Reported measurements

Researchers measured Ag (calculated from compressibility, Poisson's ratio and density, elastic) and found that its Debye temperature is 212 K.